Measured properties

Measurements on CaF2 (fluorite, at 2 MHz, 293 K) yield a static permittivity of 6.8.
Measurements on CaTi0.7Al0.15Ta0.15O3 (ceramic, microwave frequency) yield a static permittivity of 65.